Values from experiment

LiGaSe2 | measured | unit cell c = 6.535 Å